Tl4SiSe4
Band-gap energy: 1.7 eV

GdMo6Se8
Band-gap energy: 0 eV